Measurements on MnSiO3 (rhodonite) yield a heat of fusion of 66.9 kJ/mol. Measurements on Co2Si yield a heat of fusion of 64.05 kJ/mol. Measurements on NiSi yield a heat of fusion of 43.1 kJ/mol. By experiment, one obtains for Sb4O6 (orthorhombic) a heat of fusion of 113 kJ/mol. Measurements on Cd(NO3)2(H2O)4 yield a heat of fusion of 32.636 kJ/mol. Measurements on NbF5 yield a heat of fusion of 12.217 kJ/mol. Measurements on InCl (β) yield a heat of fusion of 9.2 kJ/mol. By experiment, one obtains for Sb (rhombohedral, at the melting point) a heat of fusion of 19.9 kJ/mol.